Experiments find that Pu (C2/m, β, for Pu, 409 to 454 K) has a diffusion prefactor D0 of 0.0169 cm²/s.
Experiments find that Si (intrinsic doping conditions, for As) has a diffusion prefactor D0 of 22.9 cm²/s.